Reported measurements

In the laboratory, Al2Te3O9 shows a melting point of 993 K.
According to lab measurements, HfN (cubic) has a melting point of 3660 K.
In the laboratory, CdGeAs2 (tetragonal) shows a melting point of 943 K.
According to lab measurements, Cr has a melting point of 2170 K.
According to lab measurements, Cr2B has a melting point of 2143 K.
According to lab measurements, KCl has a melting point of 1050 K.
In the laboratory, Cu2CdSiS4 shows a melting point of 1289 K.
In the laboratory, NaClO3 (cubic) shows a melting point of 535 K.
In the laboratory, Tl2SnTe3 (Tl2SnTe3 type, incongruent) shows a melting point of 637 K.
According to lab measurements, Mg24Er5 has a melting point of 893 K.
According to lab measurements, MoF6 has a melting point of 290.7 K.
In the laboratory, GeSb4Te7 (incongruent) shows a melting point of 878 K.
According to lab measurements, TiO2 (P42/mnm, rutile) has a melting point of 2112 K.
In the laboratory, ZnSe (Irtran 4 material) shows a melting point of 1788 K.
In the laboratory, GaTe shows a melting point of 1121 K.
According to lab measurements, Ar (Fm-3m, fcc, triple point) has a melting point of 83.806 K.
In the laboratory, CuCl (P63mc, wurtzite) shows a melting point of 703 K.
In the laboratory, Co0.49Nb0.51 (μ, congruent) shows a melting point of 1703 K.
In the laboratory, CsI (Pm-3m) shows a melting point of 898 K.
In the laboratory, Xe (solid) shows a melting point of 161.65 K.
According to lab measurements, AgSbTe2 (Fm-3m, NaCl type) has a melting point of 843 K.
In the laboratory, NbC (Fm-3m, rock salt (B1), maximum over the carbon-deficient composition range) shows a melting point of 3870 K.
In the laboratory, O2 (I, triple point) shows a melting point of 54.363 K.
In the laboratory, N2 (solid, triple point) shows a melting point of 63.15 K.